| compound | shear modulus [GPa], experimental |
|---|---|
| As2S3 (amorphous) | 6.48 |
| Mg1.82Fe0.18SiO4 (wadsleyite (β)) | 105.43 |
| Mg2SiO4 (isotropic average, 1700 K) | 61.2 |
| Mg (annealed, 298 K) | 17 |
| Pr | 13.2 |
| AgBr (isotropic-solid value) | 8.7 |
| TiB2 (300 K) | 230 |
| Y3Al5O12 (ceramic) | 115.7 |